NdCo2.5Fe1.5B (2c site, for Fe, 2 K) | lab-measured | ordered moment 2.1 μB
Ce (P63/mmc, polycrystal, dhcp, from a possible, unconfirmed structure model, for Ce, along c) | lab-measured | ordered moment 0.62 μB
Co2MnGa (Fm-3m, L21, for Mn) | lab-measured | ordered moment 3 μB
UAs (saturated moment, low temperature (T < 61 K), 2q structure, for U) | lab-measured | ordered moment 2.2 μB
Mn1.9Cr0.1Sb (Mn(II) site, antiferromagnetic state, for Mn, 298 K) | lab-measured | ordered moment 2.5 μB
DyVO4 (I41/amd, for Dy, 1.85 K) | lab-measured | ordered moment 9 μB
UPd2Si2 (I4/mmm, ThCr2Si2 type, for U) | lab-measured | ordered moment 2 μB
Nd2Fe13SiBH2.8 (P42/mnm, 4f site, for Nd, 2 K) | lab-measured | ordered moment 3 μB